Values from experiment

## Ni0.9756Ti0.0244 (polycrystal, for Ni, 1202 to 1501 K)
Lab-measured results
activation energy of diffusion: 68.6 kcal/mol

## SiO2 (for O, 1273 to 1493 K)
Lab-measured results
activation energy of diffusion: 55 kcal/mol

## Fe (γ, 5.0 at% C, for C, 1023 to 1573 K)
Lab-measured results
activation energy of diffusion: 30.1 kcal/mol

## Se (polycrystal, for Zn)
Lab-measured results
activation energy of diffusion: 6.7 kcal/mol

## Li (polycrystal, for Ga, 331 to 446 K)
Lab-measured results
activation energy of diffusion: 12.9 kcal/mol

## Ni (for S, 1073 to 1498 K)
Lab-measured results
activation energy of diffusion: 52.3 kcal/mol

## Cu0.9Zn0.1 (for Zn, 1073 to 1173 K)
Lab-measured results
activation energy of diffusion: 47 kcal/mol

## Ag0.905Al0.095 (tracer diffusion in homogeneous alloy; percentages taken as atomic, for Ag, 973 to 1073 K)
Lab-measured results
activation energy of diffusion: 42.9 kcal/mol

## Fe (Im-3m, polycrystal, α, for Sb, 1073 to 1173 K)
Lab-measured results
activation energy of diffusion: 66.6 kcal/mol

## Cr0.201Fe0.799 (polycrystal, bcc, for Ni)
Lab-measured results
activation energy of diffusion: 53.59 kcal/mol

## Cu (for Cu, 1133 to 1243 K)
Lab-measured results
activation energy of diffusion: 49 kcal/mol

## Ti (Im-3m, polycrystal, β, higher-energy term of two listed, for Sn, 1223 to 1873 K)
Lab-measured results
activation energy of diffusion: 69.2 kcal/mol

## NaAl11O17 (P63/mmc, beta alumina, for Na, 298 to 673 K)
Lab-measured results
activation energy of diffusion: 3.81 kcal/mol

## U (Im-3m, γ, for Mn)
Lab-measured results
activation energy of diffusion: 13.9 kcal/mol

## Ag0.876In0.124 (for In, 773 to 1173 K)
Lab-measured results
activation energy of diffusion: 38.39 kcal/mol

## Ni (for Ni, 1143 to 1677 K)
Lab-measured results
activation energy of diffusion: 67.2 kcal/mol